Reported measurements

| compound | refractive index, lab-measured |
|---|---|
| BaCO3 (at 589 nm, witherite, least principal value) | 1.5 |
| Si (300 K) | 3.4 |
| Na4BeAlSi4O12Cl (at 589 nm, tugtupite) | 1.5 |
| NH4ClO4 (at 589 nm, solid, orthorhombic, single value) | 1.5 |
| Be3Al2Si6O18 (P6/mcc, at 589 nm, beryl, natural emerald (Borbur, Colombia), Cr-bearing, along c) | 1.6 |
| LiF (at 79.99 nm) | 1 |
| Na0.5K0.5Cl (at 589 nm) | 1.5 |
| BeAl2O4 (at 589 nm, chrysoberyl, least principal value) | 1.7 |
| NaI (Fm-3m, n infinity, electronic limit, no wavelength) | 1.7 |
| Al2O3 (at 500 nm, sapphire) | 1.8 |
| Al2O3 (R-3c, at 589 nm, corundum, in the basal plane) | 1.8 |
| (PbMg0.3333Nb0.6667O3)0.58(PbTiO3)0.42 (at 633 nm, poled along <001>, in the basal plane, 298 K) | 2.6 |
| Al2O3 (amorphous, film, at 632.8 nm, grown at 150 C, less dense than sapphire, 298 K) | 1.6 |
| CrF3 (at 589 nm, along c) | 1.6 |
| CaF2 (infrared window material, rounded) | 1.4 |
| Nd0.05Gd0.95Al3(BO3)4 (at 1064.1 nm, along c) | 1.7 |